Reported measurements

As measured, SiC (β) is found to have a static permittivity of 9.92.
AgCl (low temperature) was studied experimentally, and its static permittivity equals 9.5.
As measured, S (at 100 Hz to 1 kHz, along [001], 298 K) is found to have a static permittivity of 4.44.
As measured, BaTiO3 (tetragonal, clamped, along a, 293 K) is found to have a static permittivity of 2400.